Measurements on Ba0.54Sr0.46Nb2O6 (on cooling, doped with 0.5 wt% Tm2O3) yield a ferroelectric Curie temperature of 118 °C. By experiment, one obtains for K0.498Na0.498Li0.004Nb0.996Bi0.004O3 (approximate, doped with 0.375% MnO2) a ferroelectric Curie temperature of 400 °C. By experiment, one obtains for PbTiO3 (perovskite, cubic to tetragonal) a ferroelectric Curie temperature of 490 °C. Measurements on K4Mn(CN)6(H2O)3 yield a ferroelectric Curie temperature of -40.4 °C.